{"formula": "AgBr (photoemission threshold)", "source": "lab-measured", "ionisation energy [eV]": 6}
{"formula": "Cs3Sb (film, photoemission threshold, approximate, unoxidised surface)", "source": "lab-measured", "ionisation energy [eV]": 2}
{"formula": "TlI", "source": "lab-measured", "ionisation energy [eV]": 5.6}
{"formula": "SnO2 (film, 2.5% Mg-doped, spin-coated)", "source": "lab-measured", "ionisation energy [eV]": 8.74}